Laboratory data

Measurements on (NH4)2PtCl4 (298 K) yield a density of 2.936 g/cm³.
By experiment, one obtains for Mn3Al2(SiO4)3 (Ia-3d, garnet, given as specific gravity) a density of 4.2 g/cm³.